The band gap of Cr3B4 is 0 eV, as it is metallic.

The band gap of CrVO4 is approximately 2.6 eV.